Al (at 589 nm, 300 K) | experimental | extinction coefficient 7.147
InSb (at 500 nm) | experimental | extinction coefficient 2.17
Ag (film, at 400 nm, evaporated mirror coating) | experimental | extinction coefficient 1.93
ThO2 (film, at 400 nm, 71.3 nm film, graded-index model with dispersion formula) | experimental | extinction coefficient 0.004
PbSe (at 1240 nm) | experimental | extinction coefficient 1.1
Ag (at 4370 nm) | experimental | extinction coefficient 32.6
Au (film, at 582 nm) | experimental | extinction coefficient 2.863
V (at 4762 nm) | experimental | extinction coefficient 18.2
Sb (film, at 282 nm, evaporated) | experimental | extinction coefficient 1.5754
GaSb (at 1490 nm) | experimental | extinction coefficient 0.097
Mo (at 561 nm, bulk sample) | experimental | extinction coefficient 3
Si (at 405 nm, 300 K) | experimental | extinction coefficient 0.29
Ag (at 1000 nm, 298 K) | experimental | extinction coefficient 7.1582
Cu (film, at 7000 nm) | experimental | extinction coefficient 40.7
Zn (at 668 nm, 298 K) | experimental | extinction coefficient 5.083
MgF2 (at 60 nm, in the basal plane) | experimental | extinction coefficient 0.607
Rh (at 579 nm) | experimental | extinction coefficient 4.67
Ag (at 226 nm, polished) | experimental | extinction coefficient 1.107
Al (at 1550 nm) | experimental | extinction coefficient 16
Cu (film, at 22.96 nm) | experimental | extinction coefficient 0.12
Cu (film, at 10000 nm) | experimental | extinction coefficient 64.3
Ge (at 28990 nm) | experimental | extinction coefficient 0.00692
K (at 589 nm, bulk, measured behind glass) | experimental | extinction coefficient 1.5
Ti (film, at 436 nm) | experimental | extinction coefficient 2.85
LaF3 (film, at 193 nm, hexagonal) | experimental | extinction coefficient 0.0003
Au (film, at 650 nm, thin film deposited in vacuum) | experimental | extinction coefficient 3.374
Nb (at 633 nm) | experimental | extinction coefficient 2.86
TiO2 (film, at 700 nm, evaporated layer) | experimental | extinction coefficient 0.01
GaAs (at 37100 nm, peak value, approximate) | experimental | extinction coefficient 11.6
Cu (film, at 560 nm, approximate) | experimental | extinction coefficient 2.6
Ni (film, at 1580 nm, evaporated) | experimental | extinction coefficient 5.08
Cu (film, at 400 nm, thick annealed film) | experimental | extinction coefficient 2.2